- PbNb2O6 (ceramic, 298 K): piezoelectric coefficient d31 (experimental) -9 pC/N
- (Pb0.94Sr0.06)(Ti0.47Zr0.53)O3 (ceramic, poled): piezoelectric coefficient d31 (experimental) -123 pC/N
- BaTiO3 (ceramic, poled ceramic): piezoelectric coefficient d31 (experimental) -66.7 pC/N
- LiH3(SeO3)2: piezoelectric coefficient d31 (experimental) -18.4 pC/N
- Ba0.95Ca0.05TiO3 (ceramic, poled, 97 wt% BaTiO3 - 3 wt% CaTiO3): piezoelectric coefficient d31 (experimental) -53 pC/N
- BaTiO3 (390 K): piezoelectric coefficient d31 (experimental) -170 pC/N
- Pb0.988(Ti0.48Zr0.52)0.976Nb0.024O3 (ceramic, tetragonal perovskite, poled ceramic): piezoelectric coefficient d31 (experimental) -171 pC/N
- AlN (film, effective, converse effect): piezoelectric coefficient d31 (experimental) -2.7 pC/N
- LiNbO3 (corundum, 298 K): piezoelectric coefficient d31 (experimental) -1 pC/N
- Bi0.5Na0.4K0.1TiO3 (ceramic, perovskite, poled; magnitude only): piezoelectric coefficient d31 (experimental) 46.9 pC/N
- LiTaO3: piezoelectric coefficient d31 (experimental) -2 pC/N
- BaTiO3 (ceramic, poled, low signal, 298 K): piezoelectric coefficient d31 (experimental) -78 pC/N
- BaTiO3 (film, effective, converse effect): piezoelectric coefficient d31 (experimental) -1.8 pC/N
- Pb(Zr0.52Ti0.48)O3 (ceramic, morphotropic phase boundary composition): piezoelectric coefficient d31 (experimental) -93.5 pC/N
- Pb(Ti0.48Zr0.52)O3 (ceramic, tetragonal perovskite, poled ceramic): piezoelectric coefficient d31 (experimental) -94 pC/N
- ZnO (film, sputtered): piezoelectric coefficient d31 (experimental) -5.43 pC/N
- LiGaO2: piezoelectric coefficient d31 (experimental) -2.8 pC/N
- PbZr0.52Ti0.48O3 (ceramic, sintered in oxygen, poled at 4 MV/m): piezoelectric coefficient d31 (experimental) -47 pC/N
- BaTiO3 (ceramic, commercial poled ceramic): piezoelectric coefficient d31 (experimental) -79 pC/N
- Ba(Zr0.2Ti0.8)O3 (ceramic, magnitude, sign not printed; spark plasma sintered at 1100 C, annealed at 1300 C): piezoelectric coefficient d31 (experimental) 43 pC/N
- PbTiO3 (tetragonal (4mm)): piezoelectric coefficient d31 (experimental) -25 pC/N
- Na0.5K0.5NbO3 (ceramic, poled ceramic): piezoelectric coefficient d31 (experimental) -50 pC/N
- BaTiO3: piezoelectric coefficient d31 (experimental) -90 pC/N
- Pb0.55Sr0.45Nb2O6 (ceramic): piezoelectric coefficient d31 (experimental) -50 pC/N